{"formula": "Si (approximate, warped band, heavy holes)", "source": "measured", "hole mass [m_e]": 0.52}
{"formula": "PtSb2 (Pa-3, pyrite, cyclotron mass, field along [100], Rh-doped p-type, along [100])", "source": "measured", "hole mass [m_e]": 0.175}
{"formula": "InSb (light holes, 300 K)", "source": "measured", "hole mass [m_e]": 0.015}
{"formula": "InP (heavy holes)", "source": "measured", "hole mass [m_e]": 0.64}
{"formula": "InAs", "source": "measured", "hole mass [m_e]": 0.4}
{"formula": "Hg0.8Cd0.2Te (F-43m, zincblende, light holes)", "source": "measured", "hole mass [m_e]": 0.01}
{"formula": "PtSb2 (Pa-3, pyrite, density-of-states mass, single ellipsoid, 4 K)", "source": "measured", "hole mass [m_e]": 0.22}
{"formula": "In0.53Ga0.47As (F-43m, zincblende, heavy holes, 4.2 K)", "source": "measured", "hole mass [m_e]": 0.6}
{"formula": "PbS (transverse)", "source": "measured", "hole mass [m_e]": 0.075}
{"formula": "ZnTe (F-43m, zincblende, 300 K)", "source": "measured", "hole mass [m_e]": 0.65}
{"formula": "Ge (density-of-states, 300 K)", "source": "measured", "hole mass [m_e]": 0.36}
{"formula": "HgI2 (in the basal plane, 1.2 K)", "source": "measured", "hole mass [m_e]": 1.03}
{"formula": "GaAs (heavy holes)", "source": "measured", "hole mass [m_e]": 0.34}
{"formula": "AlSb (F-43m, density-of-states)", "source": "measured", "hole mass [m_e]": 0.9}
{"formula": "Si (density-of-states, heavy holes)", "source": "measured", "hole mass [m_e]": 0.46}
{"formula": "PbTe (longitudinal)", "source": "measured", "hole mass [m_e]": 0.25}
{"formula": "CdSe (hexagonal (C6v), A band, along c)", "source": "measured", "hole mass [m_e]": 1.1}
{"formula": "CuO (polycrystal, monoclinic, polaron mass, photoexcited holes, 35 GHz, 4.2 K)", "source": "measured", "hole mass [m_e]": 0.5}
{"formula": "Ga0.47In0.53Sb (polycrystal, 300 K)", "source": "measured", "hole mass [m_e]": 0.25}
{"formula": "HgTe (heavy hole, along [111])", "source": "measured", "hole mass [m_e]": 0.7}
{"formula": "Ge (single effective value)", "source": "measured", "hole mass [m_e]": 0.37}
{"formula": "P (black phosphorus, photon energy 10.4 meV, along b)", "source": "measured", "hole mass [m_e]": 0.304}
{"formula": "Si (averaged effective mass)", "source": "measured", "hole mass [m_e]": 0.55}
{"formula": "InAs (F-43m, zincblende, band edge, heavy holes)", "source": "measured", "hole mass [m_e]": 0.41}